IrCr₃ is a metallic conductor, and has no band gap. IrNb is a metallic conductor, and has no band gap.